Researchers measured Be3Al2Si6O18 (P6/mcc, beryl, green natural crystal, along c, 516.2 K) and found that its thermal conductivity is 0.0423 W/(cm K). Researchers measured Zr (at least 99.9% pure, 2000 K) and found that its thermal conductivity is 0.313 W/(cm K). Researchers measured Mn1.41Fe1.59O4 (zero applied field; composition from metal analysis, along [-410], 4.15 K) and found that its thermal conductivity is 0.00128 W/(cm K). Researchers measured W (purity at least 99.9%, 70 K) and found that its thermal conductivity is 2.76 W/(cm K). Researchers measured Cu (Fm-3m, fcc) and found that its thermal conductivity is 3.85 W/(cm K). Researchers measured C (graphite, pyrolytic graphite, along c, 100 K) and found that its thermal conductivity is 0.168 W/(cm K). Researchers measured Y3Al5O12 (garnet, doped with about 1 at.% Nd, 100 K) and found that its thermal conductivity is 0.58 W/(cm K). When ZnTe (lattice part, 300 K) is measured, the thermal conductivity is 0.18 W/(cm K). Researchers measured Fe (bcc, 99.998% pure, annealed, 100 K) and found that its thermal conductivity is 1.32 W/(cm K). Researchers measured In0.64Ga0.36As (polycrystal, undoped or lightly doped, 298 K) and found that its thermal conductivity is 0.055 W/(cm K). Researchers measured AlP (300 K) and found that its thermal conductivity is 1.3 W/(cm K). When Zr (1200 K) is measured, the thermal conductivity is 0.257 W/(cm K). When LiAlSi4O10 (petalite, 328.6 K) is measured, the thermal conductivity is 0.0266 W/(cm K). When Ge (pure n-type, along [100], 278 K) is measured, the thermal conductivity is 0.61 W/(cm K). Researchers measured SiO2 (amorphous, 300 K) and found that its thermal conductivity is 0.01 W/(cm K). When Al2O3 (R-3c, corundum, in the basal plane, 298 K) is measured, the thermal conductivity is 0.3 W/(cm K).